Experiments find that HgS (cinnabar, in the basal plane) has an electron mobility of 10 cm²/(V s). Experiments find that Mg2Si (lightly doped, 300 K) has an electron mobility of 370 cm²/(V s). Experiment gives Zn0.9Al0.1O (P63mc, film, wurtzite, heavily doped n-type, vacuum-deposited, c-axis oriented film, Hall, 298 K) an electron mobility of 0.25 cm²/(V s). Experiments find that Ba7.98Ga15.92Ge0.03Sn30.08 (I-43m, 2.4e+19 carriers per cm³, type-VIII clathrate, n-type, Hall, 300 K) has an electron mobility of 74 cm²/(V s).